Measured properties

Measurements on MnO2 (298 K) yield a formation enthalpy of -521.84 kJ/mol.

Measurements on Ca2SiO4 (Pnma, olivine, 298.15 K) yield a formation enthalpy of -2316.2 kJ/mol.

Measurements on HgO (red, orthorhombic, 298 K) yield a formation enthalpy of -90.83 kJ/mol.

Measurements on BeCl2 (alpha, 298 K) yield a formation enthalpy of -490.4 kJ/mol.